Laboratory data

| composition | defect level below the conduction band [eV], lab-measured |
|---|---|
| GaN (film, deep donor, electron trap after 2 MeV proton irradiation, for Ga interstitial) | 0.78 |
| Ge (double acceptor (-/2-), substitutional, not corrected for 0.050 eV capture barrier, for Fe) | 0.342 |
| Ge (donor, thermal ionisation energy, for Sb) | 0.0096 |
| Si (doubly negative charge state, n-type, proton-irradiated, for divacancy) | 0.25 |
| SiC (4H, acceptor, deeper of two Ti levels, for Ti) | 0.17 |
| Si (donor, ground state, for P) | 0.045 |
| Si (acceptor, after irradiation, for phosphorus-vacancy pair (E-center)) | 0.45 |
| Si (interstitial Fe, substitutional Pd, for Fe-Pd pair) | 0.32 |
| C (Fd-3m, diamond, donor, isolated substitutional N, for N) | 1.7 |
| Si (labelled D (electron trap), implanted impurity, for K) | 0.25 |
| Si (=/- transition, emission activation energy, for divacancy) | 0.23 |
| SiC (donor, for N) | 0.085 |
| SiC (R3m, 15R, deep level, single donor (+|0), earlier assigned as acceptor (0|-), for W) | 1.14 |
| Si (amorphous, film, D- level (D0/D- transition), undoped hydrogenated a-Si:H, for dangling bond) | 0.6 |
| SiC (P63mc, 4H, donor, V5+/V4+, for V) | 1.42 |
| Si (single acceptor, 0/- transition, for divacancy) | 0.42 |
| Si (acceptor (-/0), CH1AB configuration, DLTS activation energy, for CH complex) | 0.5 |
| Si (donor, PtH-related, for Pt-H complex) | 0.18 |
| Si (donor, moderate doping, for P) | 0.044 |
| SiC (P63mc, 6H, donor, optical ionisation energy, one of three inequivalent sites, for N) | 0.142 |
| Si (acceptor, for Pt) | 0.21 |
| GaAs (E1, -/-- transition, irradiation-induced, for As vacancy) | 0.045 |
| Ge (double acceptor, substitutional, -/2-, for Ni) | 0.303 |
| ZnO (donor, Ni 7.0e17 cm-3, for Ni) | 0.036 |
| GaAs (F-43m, zincblende, donor (0/+), muonium, for Mu) | 0.17 |
| Si (donor, for Tc) | 0.35 |
| Si (-/0 transition, emission activation energy, for phosphorus-vacancy pair) | 0.43 |
| Ge (shallow donor, ground state, for Bi) | 0.0125 |
| GaN (deep level, for Si) | 0.4 |
| Si (donor 0/+, interstitial Mn paired with B, for Mn-B pair) | 0.55 |
| Ge (acceptor, second of three acceptor levels, for Au) | 0.2 |
| Si (level E232, fast-diffusing, for Hf) | 0.49 |